## GaAs (n-type, with Cs)
Measured results
Schottky barrier for electrons: 0.7 eV

## GaAs ((100) face, n-type, clean surface, with Al)
Measured results
Schottky barrier for electrons: 0.85 eV